Experimental results

[experimental] Nb (Im-3m, bcc, 293 K): unit cell = a = 3.294 Å
[experimental] PbAs2S4 (orthorhombic): unit cell = a = 5.95 Å, b = 3.68 Å, c = 13.68 Å
[experimental] Na3.14Ca2.86GaAs4 (hexagonal, 200 K): unit cell = a = 9.407 Å, c = 7.204 Å
[experimental] Hg2SnSe4 (I-4, thiogallate (defect chalcopyrite)): unit cell = a = 5.777 Å
[experimental] Dy2Pb(SiS4)2 (powder): unit cell = a = 8.842 Å, c = 26.003 Å
[experimental] NaSeH (Fm-3m, NaCl type, high-temperature phase): unit cell = a = 6.26 Å
[experimental] Zn8P12N24Te2 (cubic): unit cell = a = 8.296 Å
[experimental] Cr (Im-3m, bcc (α)): unit cell = a = 2.877 Å
[experimental] Fe8N (I4/mmm): unit cell = a = 5.72 Å, c = 6.292 Å
[experimental] Al71Ni24Fe5 (decagonal quasicrystal, period along tenfold axis, rounded, along c): unit cell = c = 4 Å
[experimental] K2ZrSi6O15 (dalyite): unit cell = a = 7.371 Å, b = 7.73 Å, c = 6.912 Å
[experimental] (SnSe)1.15VSe2 (film): unit cell = c = 12.034 Å
[experimental] NaSH (Fm-3m, rock-salt): unit cell = a = 6.06 Å
[experimental] NbB (B_f (CrB type)): unit cell = a = 3.298 Å, b = 8.722 Å, c = 3.164 Å
[experimental] Cu2(NH4)2P6O18(H2O)8: unit cell = a = 7.413 Å, b = 9.334 Å, c = 9.634 Å
[experimental] Pb(Zn0.0667Nb0.1333Zr0.4Ti0.4)O3 (ceramic, tetragonal perovskite, doped with 1.0 wt% CoCO3): unit cell = a = 3.994 Å, c = 4.035 Å
[experimental] WBe12 (I4/mmm, ThMn12 type): unit cell = c = 4.216 Å
[experimental] Pb5Sb8S17 (plagionite): unit cell = b = 11.82 Å
[experimental] CoFe0.8Ga1.2O4 (Fd-3m, spinel): unit cell = a = 8.352 Å
[experimental] MnSb (P63/mmc, film, NiAs type, sputtered film after rapid thermal annealing, out-of-plane diffraction): unit cell = a = 4.16 Å, c = 5.86 Å
[experimental] PF5 (P63/mmc, hexagonal, frozen solid): unit cell = a = 5.563 Å, c = 6.176 Å
[experimental] Y(Fe0.75Al0.25)2: unit cell = a = 7.48 Å
[experimental] NH4B5O8(H2O)4 (orthorhombic): unit cell = a = 11.34 Å, b = 11.03 Å, c = 9.237 Å
[experimental] W2C (hexagonal): unit cell = a = 2.99 Å, c = 4.72 Å
[experimental] P2O5 (R-P2O5 (three-dimensional network)): unit cell = a = 16.3 Å, b = 8.14 Å, c = 5.26 Å
[experimental] Rh2As (Fm-3m, α, anti-CaF2 type (C1)): unit cell = a = 5.678 Å
[experimental] Ca4Fe2(PO4)4(OH)2(H2O)3 (xanthoxenite, triclinic, natural mineral with minor Mn): unit cell = a = 6.7 Å, b = 8.85 Å, c = 6.54 Å
[experimental] Fe2B(PO4)3 (hexagonal): unit cell = c = 7.409 Å
[experimental] CaPd (cP2): unit cell = a = 3.518 Å
[experimental] Ni10P3Sn (as-cast multiphase sample): unit cell = a = 7.664 Å
[experimental] HoSb (cubic): unit cell = a = 6.13 Å
[experimental] SiC (F-43m, film, 3C, 1000 A epitaxial film on Si(001)): unit cell = a = 4.357 Å